- MoO3 (film): band gap (measured) 3.4 eV